Be (polycrystal, vacuum hot pressed, I-70A grade) | experimental | linear thermal expansion coefficient 12 10⁻⁶/K
CuI (F-43m, sphalerite) | experimental | linear thermal expansion coefficient 19 10⁻⁶/K